Laboratory data

compound & method & linear thermal expansion coefficient [10⁻⁶/K] \\
\hline
Li2Al2Si3O10 (polycrystal, 293 to 1273 K) & experiment & -0.7 \\
Al0.4Zr0.8Mg0.8W3O12 (ceramic, orthorhombic, after complete release of crystal water, 440 to 1173 K) & experiment & 1.17 \\
AlN (ceramic, typical value) & experiment & 6 \\
Be (hexagonal) & experiment & 12 \\
Be (hexagonal, 302 K) & experiment & 11.3 \\
Al2O3 (hexagonal, 293 to 1273 K) & experiment & 8.6 \\
Si3N4 (ceramic, engineering ceramic) & experiment & 3.2 \\
C (P63/mmc, graphite, along c, 300 K) & experiment & 29 \\
Sn (I41/amd, polycrystal, β (b.c.t.), polycrystalline average from single-crystal data, 500 K) & experiment & 27.2 \\
LiCl (273 to 350 K) & experiment & 40.6 \\
Ti (P63/mmc, hcp, 298 K) & experiment & 8.4 \\
NaClO3 (powder, 430 K) & experiment & 51.8 \\
Fe (Im-3m, delta (bcc), 99.9+% purity, 1661 to 1775 K) & experiment & 23.6 \\
LiH (Fm-3m, NaCl type, natural Li, 77 to 300 K) & experiment & 21.4 \\
Pb (chemical lead) & experiment & 29.5 \\
C (graphite, in the basal plane, 100 K) & experiment & -1.07 \\